Measured properties

MnP (Pnma, B31, 298 K) was studied experimentally, and its heat capacity equals 46.86 J/(mol K).
As measured, Cd is found to have a heat capacity of 28 J/(mol K).
K2SO4 (298 K) was studied experimentally, and its heat capacity equals 131 J/(mol K).
Mn (mean over the range, 293 to 373 K) was studied experimentally, and its heat capacity equals 24.6 J/(mol K).
As measured, Re (mean over range, 273 to 373 K) is found to have a heat capacity of 26.1 J/(mol K).
Ge was studied experimentally, and its heat capacity equals 22.8 J/(mol K).
As measured, ZnSO4(H2O)1 (monoclinic, 298 K) is found to have a heat capacity of 145.1 J/(mol K).
As measured, MnO (298 K) is found to have a heat capacity of 43.8 J/(mol K).